Values from experiment

| compound | activation energy of diffusion [kcal/mol], experimental |
|---|---|
| PbS (Ag-doped, p-type, for Cu, 473 to 773 K) | 7.1 |
| Al0.1992Ni0.7495Ti0.0513 (for Ni, 1173 to 1573 K) | 63 |
| Au (for Ni) | 42 |
| Zn0.9943Ag0.0057 (for Zn, in the basal plane, 593 to 688 K) | 23 |
| ZrN0.76 (Fm-3m, polycrystal, rock-salt, chemical diffusion, for N, 1873 to 2473 K) | 78 |
| SiO2 (amorphous, fused silica, Herasil silica glass, homogeneous, under gamma irradiation, two temperatures only, for Na, 1473 to 1573 K) | 23 |
| Pu (δ, chemical diffusion, 4.2-11.4 at% Zr, for Zr, 624 to 748 K) | 20 |
| Zr(NaPO4)2(H2O)3 (powder, self-diffusion, particles treated as spheres, for Na) | 17 |